Laboratory data

Researchers measured ZnO (nonporous, 1073 K) and found that its thermal conductivity is 5 W/(m K).
When Fe (α (bcc), 300 K) is measured, the thermal conductivity is 80 W/(m K).
Researchers measured Mo (773 K) and found that its thermal conductivity is 126 W/(m K).
When Bi2Te3 (approximate, typical value) is measured, the thermal conductivity is 1.5 W/(m K).
When V (343 K) is measured, the thermal conductivity is 35.1 W/(m K).
Researchers measured BeO (ceramic, 293 K) and found that its thermal conductivity is 260 W/(m K).
Researchers measured Cr (1273 K) and found that its thermal conductivity is 62 W/(m K).
Researchers measured Al23O27N5 (Fd-3m, spinel, 1000 K) and found that its thermal conductivity is 5.8 W/(m K).